Reported measurements

Pt (300 K) by measurement -> elastic constant C44 76 GPa
Mg (P63/mmc, hcp, 300 K) by measurement -> elastic constant C44 16 GPa
Er by measurement -> elastic constant C44 27 GPa
RbF (Fm-3m, rock-salt) by measurement -> elastic constant C44 9.5 GPa
Pb (Fm-3m, fcc, 300 K) by measurement -> elastic constant C44 15 GPa
Y3Fe5O12 (Ia-3d, garnet, 298 K) by measurement -> elastic constant C44 77 GPa
Y3Al5O12 (garnet, 298 K) by measurement -> elastic constant C44 115 GPa
MgGa2O4 (Fd-3m, spinel, 295 K) by measurement -> elastic constant C44 130 GPa